Na2B8O13 (monoclinic) was studied experimentally, and its melting point equals 816 °C.
SnBr4 was studied experimentally, and its melting point equals 29.1 °C.
LaF3 (tysonite) was studied experimentally, and its melting point equals 1490 °C.
Cd(NO3)2(H2O)4 was studied experimentally, and its melting point equals 58 °C.
As measured, LiTaO3 (R3c, stoichiometric composition) is found to have a melting point of 1650 °C.
HfO2 was studied experimentally, and its melting point equals 2840 °C.
As measured, CF4 is found to have a melting point of -183.67 °C.
As measured, NH4Cr(SO4)2(H2O)12 (hydrate, loses water at 100 C) is found to have a melting point of 94 °C.